Measured properties

Experiments find that Au (Fm-3m, fcc, 298 K) has an elastic constant C44 of 41.5 GPa.

Experiments find that Mg (hexagonal, adiabatic, 298 K) has an elastic constant C44 of 16.39 GPa.

Experiment gives CrMnFeCoNi (fcc, 300 K) an elastic constant C44 of 129 GPa.

Experiment gives SrO (Fm-3m, rocksalt) an elastic constant C44 of 55.6 GPa.

Experiment gives Mg2Si (adiabatic, 298 K) an elastic constant C44 of 46.4 GPa.

Experiments find that Ti0.7719Nb0.2083Sn0.0198 (Im-3m, β (bcc), composition converted from wt%) has an elastic constant C44 of 22.4 GPa.

Experiment gives Th (Fm-3m, α, fcc, 300 K) an elastic constant C44 of 45.54 GPa.

Experiments find that Mg2SiO4 (forsterite (olivine), 298 K) has an elastic constant C44 of 66.7 GPa.

Experiment gives Fe2O3 (R-3c, α, 300 K) an elastic constant C44 of 85 GPa.

Experiments find that Hf (P63/mmc, α, hcp, adiabatic, 298 K) has an elastic constant C44 of 55.7 GPa.

Experiments find that CdS (greenockite, 298 K) has an elastic constant C44 of 15 GPa.

Experiment gives Dy (300 K) an elastic constant C44 of 24.7 GPa.